compound, source, Young's modulus [GPa]
B4C (particles or whiskers), measured, 480
"C (amorphous, film, amorphous carbon (a-C), vacuum arc deposited, hydrogen-free, 85-95% sp3)", measured, 500